CeIn3 is a metal, with no band gap. What is the band gap of CeScO3? It is 2.91 eV.